Values from experiment

formula, source, isomer shift [mm/s]
"Gd3Fe62B14 (relative to alpha-Fe, subspectrum Fe1, site not assigned, for Fe, 300 K)", experimental, 0.11
"FeAs2 (löllingite, relative to stainless steel, for Fe)", experimental, 0.39
"FeAsO4 (powder, against sodium nitroprusside, for Fe, 298 K)", experimental, 0.6
"FeS2 (Pa-3, pyrite, relative to metallic iron, for Fe, 298 K)", experimental, 0.25
"ZnS (F-43m, sphalerite, relative to stainless steel; Fe2+ impurity in ZnS, for Fe, 300 K)", experimental, 0.75
"SbI3(S8)3 (relative to ZnTe source, for I, 85 K)", experimental, 0.49
"Ba7CuFe6F34 (relative to metallic iron, site 1 (8j), for Fe, 4.2 K)", experimental, 0.53
"Au76Fe1Ge13Si10 (amorphous, relative to alpha-Fe, for Fe)", experimental, 0.23
"SnBr4 (relative to SnO2, for Sn)", experimental, 1.1
"NpS3 (237Np, against NpAl2, for Np, 4.2 K)", experimental, -2
"TeBr4 (against 125I/Cu, for Te)", experimental, 1.4
"Au (dilute 119Sn impurity in Au, relative to AuSn4 absorber, for Sn)", experimental, -0.57
"SnF4(BrF3)2 (relative to β-Sn, for Sn)", experimental, -3
"Eu1.85Ce0.15CuO4 (I4/mmm, ceramic, T', relative to EuF3; sintered 1100 C, argon annealed 875 C, for Eu, 298 K)", experimental, 0.76
"FeS2 (Pa-3, powder, pyrite, against alpha-Fe; natural pyrite in sediment, for Fe, 293 K)", experimental, 0.3
"Fe3O4 (powder, magnetite, B site; relative to α-Fe, for Fe, 150 K)", experimental, 0.68
"FeOOH (α (goethite), centre shift vs Fe, octahedral Fe3+, for Fe, 298 K)", experimental, 0.35
"EuRh2 (153Eu 97-keV transition, relative to Eu2O3, for Eu, 4.2 K)", experimental, -1.8
"Cu2CdSnS4 (relative to BaSnO3 source, for Sn)", experimental, 1.4
"FeNb2O6 (Fe2+, against metallic iron, in annealed multiphase sample, for Fe, 298 K)", experimental, 1.1
"NaI (129I, relative to ZnTe source, for I)", experimental, -0.46
"Gd2Fe14B (4g site, center shift against 155Eu in Pd source, for Gd, 100 K)", experimental, 0.2
"Fe3Fe2Si3O12 (Ia-3d, garnet, relative to Fe; eightfold Fe2+; quenched from 9.7 GPa, 1100 C, for Fe, 298 K)", experimental, 1.3
"(NH4)2FeF5(H2O) (powder, relative to iron metal at RT, for Fe, 300 K)", experimental, 0.42
"AuLu (against Pt source, for Au, 4.2 K)", experimental, 6.7
"Fe2O3 (R-3c, powder, hematite, relative to alpha-Fe at room temperature; in milled and annealed mixture, for Fe, 298 K)", experimental, 0.32
"EuOI (against Eu2O3, for Eu, 298 K)", experimental, 0.02
"Mg5.7Fe1.3Si8O22(OH)2 (amphibole, relative to Fe; octahedral Fe2+, area fraction 0.93, for Fe, 298 K)", experimental, 1.1
"K4Ru(CN)5(NO2) (relative to Ru metal at 4.2 K, for Ru, 4.2 K)", experimental, -0.37
"Na4XeO6 (129Xe, relative to elemental Xe absorber, for Xe)", experimental, -0.19
"Pr2Fe17 (18h site, relative to room-temperature alpha-Fe, for Fe, 85 K)", experimental, 0.04
"EuLa2S4 (151Eu, Eu2+, against Eu2O3, for Eu, 298 K)", experimental, -13